Laboratory data

composition	refractive index (measured)
GaAs (F-43m, at 871 nm, zincblende)	3.655